Experimental results

| formula | refractive index, measured |
|---|---|
| Si (at 488 nm) | 4.367 |
| BaAl2Si2O8 (P21/c, at 589 nm, paracelsian, middle principal value) | 1.5824 |
| NaCr(SiO3)2 (at 589 nm, greatest principal value) | 1.764 |
| SiO (film) | 1.9 |
| YAlO3 (at 370 nm, Ce-activated) | 1.95 |
| Mg2Si2O6 (at 589 nm, enstatite (orthopyroxene), pure end-member, greatest principal value) | 1.659 |
| Al2Si4O10(OH)2 (pyrophyllite, middle principal value) | 1.58 |
| NaCaAlF6(H2O) (P21/c, at 589 nm, thomsenolite, greatest principal value) | 1.415 |
| Fe2O3 (R-3c, at 589 nm, hematite, least principal value) | 2.91 |
| ZnO (powder, pigment, direction-averaged) | 1.99 |
| Ni2(CO3)(OH)2(H2O) (at 589 nm, otwayite, least principal value) | 1.65 |
| KBr (at 1367.28 nm, 295 K) | 1.5406 |
| Ca2MgAl2BSi4O15(OH) (at 589 nm, magnesioaxinite, natural mineral, greatest principal value) | 1.668 |
| CuCl2(H2O)2 (at 589 nm, eriochalcite, greatest principal value) | 1.731 |
| SrS2O6(H2O)4 (at 492 nm, rhombohedral, in the basal plane) | 1.5357 |
| KNbO3 (at 633 nm, ferroelectric mm2 phase, along c) | 2.167 |